Reported measurements

When Fe0.1Co0.2Ni0.1Rh0.3Ir0.3Zr2 (I4/mcm, CuAl2 type) is measured, the superconducting temperature is 7.8 K.